As measured, CaSO4(H2O)2 (gypsum, 298 K) is found to have a density of 2.36 g/cm³. HfC (face-centered cubic, theoretical (fully dense)) was studied experimentally, and its density equals 12.67 g/cm³. U3Si (tetragonal face-centered) was studied experimentally, and its density equals 15.58 g/cm³. As measured, WC (whisker) is found to have a density of 15.8 g/cm³. CaF2 (Fm-3m, fluorite, specific gravity relative to water) was studied experimentally, and its density equals 3.2 g/cm³. La0.95Al0.05FeO3 (powder, X-ray cell density) was studied experimentally, and its density equals 6.4782 g/cm³. W (Pm-3n, β (A15)) was studied experimentally, and its density equals 19 g/cm³. As measured, Na2ZrCl6 (298 K) is found to have a density of 2.43 g/cm³. As measured, Sc is found to have a density of 3.04 g/cm³. KScO2 (R-3m, powder, α-NaFeO2 type) was studied experimentally, and its density equals 3.46 g/cm³. Rb5I(I3)(BiI6)(H2O)2 (R-3m) was studied experimentally, and its density equals 3.9 g/cm³. NiSb (breithauptite, 298 K) was studied experimentally, and its density equals 8.639 g/cm³.